Values from experiment

As measured, AgCl (at 5000 nm) is found to have a refractive index of 2.
Hg0.795Cd0.205Te (at 20000 nm, 200 K) was studied experimentally, and its refractive index equals 3.55.
As measured, NaCl (halite, visible) is found to have a refractive index of 1.544.
AgInSe2 (at 2000 nm, in the basal plane) was studied experimentally, and its refractive index equals 2.6761.